Values from experiment

formula & method & Knoop hardness [kgf/mm²] \\
\hline
Al2SiO4F2 (topaz, 50 g load) & experiment & 1250 \\